Laboratory data

According to lab measurements, MgSO4(H2O)6 (C2/c, hexahydrite, calculated from X-ray cell) has a density of 1.7 g/cm³.